Values from experiment

| formula | Young's modulus [GPa], experimental |
|---|---|
| Cu (polycrystal, oxygen-free copper) | 130 |
| Ag (along [100]) | 43.149 |
| Pd (face-centered cubic) | 124 |
| Ca10(PO4)6(OH)2 (ceramic, typical biomaterial ceramic) | 95 |
| Ti0.50C0.50 (film, layer composition of graded coating) | 290 |
| Ni80.2P19.8 (amorphous, film, electroless film, 11.5 wt% P, 50 nm indentation depth) | 130 |
| Al67Ti25Ni8 (Pm-3m, L1_2) | 188 |
| W (Im-3m, bcc) | 410 |
| ZrB2 (common value for TiB2, ZrB2 and HfB2, 298 K) | 500 |
| Ni (commercially pure nickel 200, hardened) | 210 |
| SiO2 (amorphous, 298 K) | 78 |
| Be2C | 343.23 |
| Tl | 8.27 |
| Si3N4 (ceramic, HIP sintered) | 320 |
| Co (298 K) | 209 |
| Al (bulk sample, tensile modulus) | 69 |
| NiAl (Pm-3m, B2) | 206 |
| BeO (polycrystal, porosity 3-7%, 293 K) | 308.92 |
| Si3N4 (ceramic, gas pressure sintered with alumina and yttria additives, virtually pore-free, 298 K) | 320 |
| Zn (polycrystal, rolled) | 84 |
| Fe (α, bcc) | 205.94 |
| Ni (99.7% purity, 873 K) | 178 |
| Er (P63/mmc, hcp) | 73.4 |
| Al87Ni8.7Y4.3 (amorphous) | 50 |